Measured properties

- SnSe2 (P-3m1, trigonal, indirect): band gap (experimental) 1.0 eV
- InN (direct): band gap (experimental) 0.7 eV